By experiment, one obtains for La0.84Sr0.16MnO3 (ceramic, 1173 K) a linear thermal expansion coefficient of 12.63 10⁻⁶/K.

Measurements on BaZr0.7Ce0.2Y0.1O3 (dry, oxygen-deficient (O3-delta)) yield a linear thermal expansion coefficient of 12.7 10⁻⁶/K.

By experiment, one obtains for Zr (P63/mmc, hcp α, average over directions) a linear thermal expansion coefficient of 6.7 10⁻⁶/K.

By experiment, one obtains for Se (hexagonal (grey, metallic), along c, 288 to 333 K) a linear thermal expansion coefficient of -17.89 10⁻⁶/K.